Experimental results

| compound | transition pressure [GPa], measured |
|---|---|
| NH4HSO4 (I, to phase II, 313 K) | 0.1196 |
| ZnO (P63mc, wurtzite, to NaCl structure, 298 K) | 9 |
| KCl (Fm-3m, NaCl type, to CsCl type, shock compression, along [111]) | 2.1 |
| CdS (P63mc, wurtzite, to NaCl-type, approximate) | 3 |
| Sn (I41/amd, β (Sn II), to Sn III, ct(8), on compression, 298 K) | 9.2 |
| HgTe (Cmcm, orthorhombic Cmcm, to disordered bcc structure, onset on compression) | 28 |
| Tm (hP2 (Mg type), to hR3 (Sm type), 298 K) | 9 |
| ZrSiO4 (I41/a, scheelite, decomposition to cotunnite-type ZrO2 + stishovite SiO2, 2073 K) | 23 |